In the laboratory, Fe (75 K) shows a resistivity of 0.54 μΩ cm.
In the laboratory, Au (electrical conductivity, fine gold) shows a resistivity of 2.19 μΩ cm.
In the laboratory, Al (polycrystal, 99.992% Al, annealed sheet) shows a resistivity of 2.68 μΩ cm.
According to lab measurements, Fe0.942Si0.058 (composition converted from wt% Si) has a resistivity of 45 μΩ cm.
In the laboratory, Pd2Si (film, oriented film on (111) Si, best formation conditions) shows a resistivity of 20 μΩ cm.
In the laboratory, Cu0.626Pd0.374 (polycrystal, 293 K) shows a resistivity of 27.79 μΩ cm.
In the laboratory, Zn (293 K) shows a resistivity of 5.92 μΩ cm.
In the laboratory, Fe0.990Ni0.010 (99 wt% Fe, 300 K) shows a resistivity of 12.4 μΩ cm.
According to lab measurements, Pt0.848Ir0.152 (annealed, composition converted from wt%, 273.15 K) has a resistivity of 28.5 μΩ cm.
According to lab measurements, Ni3Mn (ordered fcc, atomically ordered, before neutron irradiation) has a resistivity of 30 μΩ cm.
In the laboratory, U (orthorhombic, 295 K) shows a resistivity of 25.6 μΩ cm.
In the laboratory, Fe0.923Si0.077 (293 K) shows a resistivity of 50 μΩ cm.
In the laboratory, Cu0.787Ni0.213 (alloy, composition converted from wt%, 400 K) shows a resistivity of 26.44 μΩ cm.
In the laboratory, Al (99.996% purity) shows a resistivity of 2.65 μΩ cm.
According to lab measurements, Ag0.9494Pd0.0506 (273 K) has a resistivity of 3.58 μΩ cm.
In the laboratory, Gd (298 K) shows a resistivity of 133 μΩ cm.
In the laboratory, Bi shows a resistivity of 118 μΩ cm.
In the laboratory, Ag (Fm-3m, fcc, 273 K) shows a resistivity of 1.465 μΩ cm.
In the laboratory, Sn (I41/amd, white tin, along c, 273 K) shows a resistivity of 13.08 μΩ cm.
In the laboratory, Rb (Im-3m, bcc, 273 K) shows a resistivity of 11.6 μΩ cm.
In the laboratory, Sn (polycrystal, 99.98 wt% Sn, chill-cast) shows a resistivity of 12.6 μΩ cm.
In the laboratory, Al70Ni15Co15 (decagonal quasicrystal, along c, 298 K) shows a resistivity of 27 μΩ cm.
According to lab measurements, W0.74Re0.26 (polycrystal, 0.5 mm wire, 2273 K) has a resistivity of 85 μΩ cm.
In the laboratory, V3Si (Pm-3n, polycrystal, A15, stoichiometric, arc-melted, 298 K) shows a resistivity of 89 μΩ cm.
According to lab measurements, Cu0.796Pd0.204 (70 wt% Cu, 300 K) has a resistivity of 17.06 μΩ cm.
According to lab measurements, Be (hexagonal close-packed) has a resistivity of 4 μΩ cm.
In the laboratory, TiB2 (P6/mmm, AlB2 type) shows a resistivity of 14 μΩ cm.
According to lab measurements, Ni20Zr80 (amorphous, metallic glass) has a resistivity of 160 μΩ cm.
According to lab measurements, Al (293 K) has a resistivity of 2.72 μΩ cm.
In the laboratory, Fe0.562Ni0.438 shows a resistivity of 50 μΩ cm.
According to lab measurements, Ti (commercial purity, 298 K) has a resistivity of 41.7 μΩ cm.
In the laboratory, Sn (I41/amd, white tin, 273 K) shows a resistivity of 10.1 μΩ cm.